Reported measurements

| composition | thermal conductivity [W/(cm K)], measured |
|---|---|
| Si (film, polycrystalline (polysilicon)) | 0.34 |
| NiO (194 K) | 0.82 |
| BN (hexagonal) | 0.2 |
| InAs (undoped or lightly doped, 298 K) | 0.289 |
| CrSi2 (P6222, C40, 298 K) | 0.071 |
| BN (polycrystal, hexagonal, pyrolytic BN, along a, 473 K) | 0.6 |
| W (293 K) | 1.75 |
| GaAs (undoped or lightly doped, 298 K) | 0.54 |
| SiC (approximate value, 298 K) | 4 |
| Zr (purity at least 99.9%, 70 K) | 0.403 |
| AlN (low oxygen impurity) | 2.3 |
| TeO2 (P41212, paratellurite, peak value, along [110], 5 K) | 10.8 |
| GaAs0.05Sb0.95 (lattice part, hot pressed, 300 K) | 0.09 |
| Se (in the basal plane, 273.2 K) | 0.0137 |
| KCl (8 K) | 5 |
| Mg (purity at least 99.9%, 70 K) | 2.23 |
| H2O (ice, 93 K) | 0.07 |
| Ta (at least 99.9% pure, 6 K) | 0.681 |
| PtSb2 (Pa-3, pyrite, total, 1-5e17 cm-3 active impurities, 300 K) | 0.4 |
| Pr (P63/mmc, hexagonal (A3)) | 0.117 |
| Be3Al2Si6O18 (P6/mcc, beryl, green natural crystal, along c, 393.2 K) | 0.0435 |
| AlN (P63mc, wurtzite, 298 K) | 3.5 |
| Al (fully annealed, high purity, 273.2 K) | 2.36 |
| Ge (cubic, 300 K) | 0.586 |